In the laboratory, Rh (4s1/2, for Rh) shows a core-level binding energy of 81 eV. In the laboratory, V (2p3/2, for V) shows a core-level binding energy of 512.2 eV.